The band gap of Nb5Sb4 is 0 eV, as it is metallic.

It takes approximately 2.41 eV to lift an electron across the band gap of Gd4GaSbS9.